## Cu (Fm-3m, fcc)
Lab-measured results
resistivity: 1.6 μΩ cm